Values from experiment

## Mg5Al2Si3O10(OH)8 (chlorite, 298 K)
Measured results
formation enthalpy: -8857.4 kJ/mol

## H0.47VO2.33 (298 K)
Measured results
formation enthalpy: -784.87 kJ/mol

## Cr2Al (C11)
Measured results
formation enthalpy: -32.7 kJ/mol

## AuBr3 (298 K)
Measured results
formation enthalpy: -54.4 kJ/mol

## Yb(IO3)3 (298.15 K)
Measured results
formation enthalpy: -1347 kJ/mol

## Mn(IO3)2
Measured results
formation enthalpy: -669.44 kJ/mol

## Fe2O3 (hematite, 298 K)
Measured results
formation enthalpy: -822.2 kJ/mol

## NiSi (Pnma, MnP type, 298 K)
Measured results
formation enthalpy: -86.3 kJ/mol

## CrO3 (298 K)
Measured results
formation enthalpy: -595 kJ/mol

## P (red, 298.15 K)
Measured results
formation enthalpy: -17.5 kJ/mol

## K2S2O8 (298 K)
Measured results
formation enthalpy: -1916.1 kJ/mol

## Li2BeF4 (298 K)
Measured results
formation enthalpy: -2274 kJ/mol

## SnSO4 (298.15 K)
Measured results
formation enthalpy: -887 kJ/mol

## Eu2O3 (monoclinic, 298 K)
Measured results
formation enthalpy: -1651.4 kJ/mol

## K3Fe(CN)6 (298 K)
Measured results
formation enthalpy: -250 kJ/mol

## UO2Cl2 (powder, measured at 323.15 K, corrected to 298.15 K, 298.15 K)
Measured results
formation enthalpy: -1242.6 kJ/mol